Triiron silicide (Fe3Si) has a gap of 0 eV. It is a metal. Consider elemental silicon, which has a gap of 1.12 eV. $E_g$(magnesium silicon nitride (MgSiN2)) = 5.6 eV. ThIrSi has no gap: it is a metal. Ir3Si5Y2 is a metal, with no gap. Zr2Ru3Si4 has no gap: it is a metal. With a gap of about 2.2 eV, Ag2BaSiS4 is a semiconductor. The gap of LaRhSi is 0 eV, as it is metallic. It takes 5.16 eV to lift an electron across the gap of Ca5(PO4)2(SiO4). Si6O3H6 is a semiconductor with a gap of about 2.6 eV.